Measured properties

| compound | bond length [Å], experimental |
|---|---|
| Sb2O3 (Pccn, valentinite, for Sb-O) | 1.98 |
| Ce3Co11B4 (P6/mmm, Ce3Co11B4 type, for Co-B) | 2.08 |
| Pr2(OH)4SO4(H2O)2 (powder, shortest rare earth-hydroxyl oxygen distance, for Pr-O) | 2.37 |
| CaMnSb2 (Pnma, SrZnSb2 type, for Mn-Sb) | 2.76 |
| Mn2O3 (Pbca, orthorhombically distorted bixbyite, average around Mn(3) site, for Mn-O) | 2.043 |
| TlBr (Pm-3m, CsCl type, for Tl-Br) | 3.41 |
| Zn(NH3)4Mo(O2)4 (I-4, for Mo-O) | 1.97 |
| Ni3V2O8 (Cmce, powder, for Ni-O) | 1.99 |
| Co3V2O8 (Cmce, powder, for V-O) | 1.67 |
| CaAl2Si2O8 (P-1, anorthite, mean of T1moo site, for Al-O) | 1.752 |
| CuFe2S3 (Pnma, cubanite, iron pairs across shared S-S edges, for Fe-Fe) | 2.82 |
| FeAs2 (marcasite type, mean of two inequivalent distances, for Fe-As) | 2.36 |
| Er (for Er-Er, 298 K) | 3.47 |
| Ba3Cu2O4Cl2 (Pmma, Cu2 site, for Cu-O, 127 K) | 1.982 |
| Cs3Bi2Br9 (terminal Br, for Bi-Br) | 2.713 |
| SeO3 (cyclic tetramer, exocyclic oxygen, second of two, for Se-O) | 1.56 |
| Mg8.42Fe0.56(SiO4)4F1.04(OH)0.93 (P21/c, clinohumite, mean over Si2 tetrahedron, for Si-O) | 1.638 |
| Sb (rhombohedral, shorter of two distances, stated as at the melting point, for Sb-Sb) | 2.91 |
| AgSbS2 (miargyrite, shortest bond, first Sb site, for Sb-S) | 2.53 |
| Mg2SiO4 (forsterite, mean over SiO4 tetrahedron, for Si-O) | 1.634 |
| CuAl6(PO4)4(OH)8(H2O)4 (turquoise, mean of four short bonds, for Cu-O) | 2.012 |
| Cr3B7O13I (F-43c, cubic boracite, shortest B-O distance, for B-O) | 1.439 |
| Cs2Mo6Se6 (P63/m, Tl2Mo6Se6 type, shortest of the Mo-chalcogen distances, for Mo-Se) | 2.601 |
| SiO2 (for Si-O) | 1.609 |